Reported measurements

[lab-measured] TbBi (Fm-3m, NaCl type, type II): magnetic order = antiferromagnetic
[lab-measured] HoNi2B2C (c-axis modulated commensurate): magnetic order = antiferromagnetic
[lab-measured] Na0.82CoO2 (A-type, ferromagnetic layers coupled antiferromagnetically): magnetic order = antiferromagnetic
[lab-measured] Ba3Ni2Fe24O41 (Z-type hexagonal ferrite): magnetic order = ferrimagnetic
[lab-measured] YbAs (Fm-3m, NaCl type, type III): magnetic order = antiferromagnetic
[lab-measured] Au4Mn (ordered tetragonal): magnetic order = ferromagnetic
[lab-measured] CeRhIn5 (incommensurate): magnetic order = antiferromagnetic
[lab-measured] Sr2MnMoO6 (B-site ordered perovskite): magnetic order = antiferromagnetic
[lab-measured] ZnFe2O4 (spinel, bulk, below the Neel temperature): magnetic order = antiferromagnetic
[lab-measured] PrFe2Ge2 (I4/mmm, ThCr2Si2 type, collinear, low temperature): magnetic order = antiferromagnetic
[lab-measured] NiCl2 (ferromagnetic layers coupled antiferromagnetically, metamagnetic): magnetic order = antiferromagnetic
[lab-measured] CrTe2 (2D thin layers): magnetic order = ferromagnetic